Experimental results

Experiments find that CoZr (Pm-3m, CsCl type) has a unit cell of a = 3.181 Å.
Experiment gives Ce0.39Nd0.61OBiS2 a unit cell of c = 13.62 Å.
Experiment gives Cu2CoGeSe4 (orthorhombic) a unit cell of b = 5.577 Å.
Experiment gives CaZn2(PO4)2(H2O)2 (scholzite) a unit cell of a = 17.14 Å, b = 22.19 Å, c = 6.61 Å.
Experiments find that TiO2 (bronze, TiO2(B)) has a unit cell of a = 12.17 Å, b = 3.74 Å, c = 6.51 Å.
Experiment gives La1.85Sr0.15CuO4 (I4/mmm, K2NiF4 type) a unit cell of a = 3.787 Å, c = 13.288 Å.
Experiment gives CaCl2(H2O)6 a unit cell of a = 7.88 Å, c = 3.92 Å.
Experiment gives EuCl2 (Fm-3m, cubic high-temperature) a unit cell of a = 7.15 Å.
Experiment gives Si3N4 (P31c, α, along c) a unit cell of c = 5.591 Å.
Experiment gives Ti0.957W0.043 (α″ martensite (orthorhombic), metastable, quenched) a unit cell of a = 2.993 Å, b = 4.964 Å, c = 4.662 Å.
Experiment gives TeAuCl7 a unit cell of a = 7.564 Å, b = 7.72 Å, c = 8.964 Å.
Experiment gives LiBH4 (hexagonal, 473 K) a unit cell of a = 4.299 Å, c = 6.992 Å.
Experiments find that NaV2(PO4)3 (R-3c, NASICON, rhombohedral) has a unit cell of a = 8.43 Å, c = 21.48 Å.
Experiment gives Tl4Pt(CN)4CO3 (P4/mcc, tetragonal) a unit cell of a = 9.911 Å, c = 6.49 Å.
Experiments find that Be2Ta (Fd-3m, C15) has a unit cell of a = 6.507 Å.
Experiment gives Os (hcp, 293 K) a unit cell of a = 2.735 Å, c = 4.319 Å.
Experiment gives Se (A8) a unit cell of a = 4.34 Å, c = 4.94 Å.
Experiments find that Ba2CoF6 (I422, Bi2NbO5F type) has a unit cell of a = 4.101 Å, c = 16.284 Å.
Experiment gives Mg2Er8Si6O26 (apatite) a unit cell of a = 9.28 Å, c = 6.58 Å.
Experiment gives Bi4Te3 (R-3m, pilsenite) a unit cell of a = 4.446 Å, c = 41.94 Å.
Experiment gives Sm0.5Ca0.5Mn0.925Co0.075O3 (powder, orthorhombic perovskite, 298 K) a unit cell of a = 5.416 Å, b = 7.562 Å, c = 5.358 Å.
Experiment gives MgCl2 (R-3m, CdCl2 type) a unit cell of c = 17.589 Å.
Experiment gives CuSe3Br (orthorhombic) a unit cell of a = 14.363 Å, b = 4.488 Å, c = 7.696 Å.
Experiment gives SrH2 (orthorhombic) a unit cell of a = 6.371 Å, b = 3.872 Å, c = 7.302 Å.
Experiments find that BaDy2O4 (CaFe2O4 type) has a unit cell of a = 10.415 Å, b = 12.147 Å, c = 3.476 Å.
Experiments find that Pd2SnCu (cabriite) has a unit cell of a = 7.88 Å, b = 7.88 Å, c = 3.94 Å.
Experiments find that CaSiO3 (wollastonite-3T) has a unit cell of a = 23.2 Å, b = 7.3 Å, c = 7.06 Å.
Experiment gives KCaF3 (perovskite type) a unit cell of a = 8.742 Å.
Experiments find that MnGeO3 (R-3, ilmenite) has a unit cell of a = 5.015 Å, c = 14.331 Å.
Experiment gives K (Im-3m, bcc) a unit cell of a = 5.23 Å.
Experiment gives Ba2Al4(CO3)4(OH)8(H2O)3 (dresserite) a unit cell of a = 9.27 Å, b = 16.83 Å, c = 5.63 Å.
Experiments find that Ba3Ti1.2Nb4.8Si4O25.4 (P-62m) has a unit cell of a = 9.03 Å, c = 7.868 Å.